Experimental results

## FeO(OH) (Pnma, α (goethite), for Fe)
Experimental results
ordered moment: 4 μB

## Y2Fe14B (4c site, for Fe)
Experimental results
ordered moment: 1.95 μB

## NdCo2.5Fe1.5B (2c site, for Fe, 2 K)
Experimental results
ordered moment: 2.1 μB

## NpRhGa5 (just above TN2, in the intermediate antiferromagnetic phase, for Np, along c)
Experimental results
ordered moment: 0.3 μB

## Mn4N (Pm-3m, powder, antiperovskite, corner site Mn(I), for Mn, 300 K)
Experimental results
ordered moment: 3.53 μB

## Fe3Al (Fe II site (four Fe and four Al neighbours), approximate, ordered compound, for Fe)
Experimental results
ordered moment: 1.8 μB

## Fe0.1Ni0.9 (polycrystal, disordered, for Ni, 298 K)
Experimental results
ordered moment: 0.64 μB

## Ho2Fe14BH3.1 (4f site, R12, for Ho, 20 K)
Experimental results
ordered moment: 9.3 μB

## Er (P63/mmc, hcp, axial component of conical structure, below 20 K, for Er, along c)
Experimental results
ordered moment: 7.9 μB

## URhGe (zero field, for U, along c)
Experimental results
ordered moment: 0.4 μB

## Li0.10Mn0.90Se (NaCl type, printed per metal atom, for Mn, 4.2 K)
Experimental results
ordered moment: 4.15 μB

## YBa2Cu3O6.15 (powder, approximate, Cu in CuO2 planes, for Cu)
Experimental results
ordered moment: 0.6 μB

## DyCu2Ge2 (for Dy)
Experimental results
ordered moment: 8 μB

## Sr2MnO4 (K2NiF4 type, for Mn, along c)
Experimental results
ordered moment: 2.42 μB

## TbCo2Si2 (I4/mmm, for Tb, 4.2 K)
Experimental results
ordered moment: 9.12 μB

## Fe (Im-3m, bcc, for Fe)
Experimental results
ordered moment: 2.22 μB